Laboratory data

La (Im-3m, γ, bcc, for La) by measurement -> diffusion prefactor D0 0.013 cm²/s
Si (for Pd) by measurement -> diffusion prefactor D0 0.000295 cm²/s
Cu0.79Sb0.21 (polycrystal, β, for Cu, 793 to 903 K) by measurement -> diffusion prefactor D0 0.00857 cm²/s
Ag0.945Ge0.055 (for Ag, 973 to 1048 K) by measurement -> diffusion prefactor D0 2.18 cm²/s
Ti (alpha, for Al, in the basal plane, 1036 to 1140 K) by measurement -> diffusion prefactor D0 66 cm²/s
Ni75.9Al24.1 (Pm-3m, L1_2, for Ge) by measurement -> diffusion prefactor D0 1000 cm²/s
Pu0.3Zr0.7 (εβ, intrinsic diffusion in a concentration gradient, for Zr, 973 to 1123 K) by measurement -> diffusion prefactor D0 7.5 cm²/s
Si (for Tm, 1373 to 1553 K) by measurement -> diffusion prefactor D0 0.008 cm²/s
Si (interstitial, for Au, 973 to 1573 K) by measurement -> diffusion prefactor D0 0.00024 cm²/s
Si (interstitial oxygen, normal diffusion, Czochralski silicon, for O) by measurement -> diffusion prefactor D0 0.13 cm²/s
CaMgSi2O6 (diopside, QFM oxygen buffer, for Yb, in the basal plane) by measurement -> diffusion prefactor D0 0.229 cm²/s
Fe0.9853Mo0.0147 (polycrystal, paramagnetic, for Fe, 953 to 1173 K) by measurement -> diffusion prefactor D0 47.7 cm²/s